Values from experiment

- SiC (F-43m, 3C, isotropic aggregate average from single-crystal elastic constants, 298 K): Poisson's ratio (measured) 0.17
- Rb (bcc): Poisson's ratio (measured) 0.3
- Al2O3 (sapphire, 293 K): Poisson's ratio (measured) 0.27
- Si ((100) face, in plane of (100) substrate): Poisson's ratio (measured) 0.28
- SiC (polycrystal, CVD, 293 K): Poisson's ratio (measured) 0.21
- Al2O3 (R-3c, corundum): Poisson's ratio (measured) 0.24
- Mg58.5Cu30.5Y11 (amorphous): Poisson's ratio (measured) 0.318
- Ca5(PO4)3Cl (chlorapatite, synthetic): Poisson's ratio (measured) 0.27
- CaF2 (Fm-3m): Poisson's ratio (measured) 0.29
- Mo (293 K): Poisson's ratio (measured) 0.31
- SiO2 (amorphous, quartz glass, quartz glass, >95% SiO2): Poisson's ratio (measured) 0.17
- C (Fd-3m, diamond, diamond indenter, literature value): Poisson's ratio (measured) 0.07
- Fe (bcc): Poisson's ratio (measured) 0.28
- Mn2SiO4 (Pnma, olivine, Hill average of single-crystal constants, 298 K): Poisson's ratio (measured) 0.314
- Rb (quasi-isotropic, 298 K): Poisson's ratio (measured) 0.3811
- Cs (Im-3m, bcc): Poisson's ratio (measured) 0.356